## Re5Si3
Experimental results
formation enthalpy: -157 kJ/mol

## WTe2 (298.15 K)
Experimental results
formation enthalpy: -38 kJ/mol

## NbO2 (rutile type)
Experimental results
formation enthalpy: -797 kJ/mol

## Na2O2 (hexagonal, 298 K)
Experimental results
formation enthalpy: -510 kJ/mol

## Mg(OH)2 (298 K)
Experimental results
formation enthalpy: -929 kJ/mol

## Ni0.1Pt0.9 (solid solution from solid elements, 298 K)
Experimental results
formation enthalpy: -3.2 kJ/mol

## ThS (298.15 K)
Experimental results
formation enthalpy: -395 kJ/mol

## PbO2 (298 K)
Experimental results
formation enthalpy: -277 kJ/mol